Experimental results

[measured] O (α, phase stable below -243.3 C): unit cell = a = 5.4 Å, b = 3.43 Å, c = 5.09 Å
[measured] Sr(In0.5Nb0.5)O3 (perovskite): unit cell = a = 4.06 Å
[measured] BeF2 (P3221, α-quartz type): unit cell = a = 4.73 Å, c = 5.18 Å
[measured] PbZnSiO4 (larsenite): unit cell = a = 8.24 Å, b = 18.96 Å, c = 5.06 Å